Laboratory data

Task: give the experimental result for Co3W9C4 (hexagonal).
Answer: unit cell a = 7.83 Å, c = 7.83 Å

Task: give the experimental result for V2O4(H2O)2 (lenoblite).
Answer: unit cell a = 3 Å, b = 4.82 Å, c = 14.8 Å

Q: What unit cell has been measured for Co2Ta (Fd-3m, β, C15 Cu2Mg type, high-temperature phase)?
A: a = 6.72 Å.

Task: give the experimental result for Ba0.7Dy0.3CoO3 (powder, orthorhombic, nominal oxygen content).
Answer: unit cell a = 5.5 Å, b = 5.56 Å, c = 7.53 Å